Reported measurements

Q: What bond length has been measured for CsTi(SO4)2(H2O)12 (alum, for Ti-O)?
A: 2.028 Å.